Laboratory data

## Na (heat of sublimation at 0 K, 0 K)
Experimental results
cohesive energy: 26.2 kcal/mol

## Rh (heat of atomization)
Experimental results
cohesive energy: 138 kcal/mol

## Be (enthalpy of atomisation at 298 K, 298 K)
Experimental results
cohesive energy: 77.5 kcal/mol

## Ta (298 K)
Experimental results
cohesive energy: 187 kcal/mol

## Ag (heat of sublimation)
Experimental results
cohesive energy: 68.3 kcal/mol

## Au (heat of sublimation to free atoms, 298 K)
Experimental results
cohesive energy: 82 kcal/mol

## As (heat of sublimation)
Experimental results
cohesive energy: 69 kcal/mol

## B (enthalpy of atomization at 300 K, 300 K)
Experimental results
cohesive energy: 130 kcal/mol

## Al (enthalpy of formation of gaseous atoms, 298 K)
Experimental results
cohesive energy: 78 kcal/mol

## Cd (sublimation energy)
Experimental results
cohesive energy: 27 kcal/mol

## Dy (heat of sublimation)
Experimental results
cohesive energy: 71.1 kcal/mol

## La (P63/mmc, dhcp, heat of sublimation at 25 C, 298 K)
Experimental results
cohesive energy: 103.08 kcal/mol